Experimental results

## HoMn4Al8 (I4/mmm, ThMn12 type)
Measured results
Curie-Weiss temperature: -2 K

## TbPO4 (Curie-Weiss fit above TN, along c)
Measured results
Curie-Weiss temperature: -6 K